Laboratory data

Experiments find that BeO (ceramic, dense-sintered) has a static permittivity of 7.5.